{"formula": "ErBa2Cu3O7 (ceramic, orthorhombic YBa2Cu3O7 type, zero resistance, oxygen annealed, nominal oxygen content)", "source": "measured", "superconducting temperature [K]": 91}
{"formula": "Mo3Ge (Pm-3n, A15)", "source": "measured", "superconducting temperature [K]": 1.45}
{"formula": "YBa2Cu3O7 (Y-123, optimally doped, oxygen content 7-delta)", "source": "measured", "superconducting temperature [K]": 93}
{"formula": "Ti0.84Mo0.16 (zero field)", "source": "measured", "superconducting temperature [K]": 4.18}